Measured properties

| compound | elastic constant C55 [GPa], lab-measured |
|---|---|
| Mg2SiO4 (forsterite, 1200 K) | 68.3 |
| BaSO4 (barite, 298 K) | 28.7 |
| U (α, adiabatic, 298 K) | 73.42 |
| CaCO3 (aragonite, 298 K) | 25.64 |